Reported measurements

composition	thermal conductivity (experimental) [W/(m K)]
KCl (273 K)	6.966